{"formula": "Si (Fd-3m, diamond, pure)", "source": "measured", "elastic constant C11 [GPa]": 166}